Band gap
- Eu3InP3: 0.5 eV
- Li2EuGeS4: 2.54 eV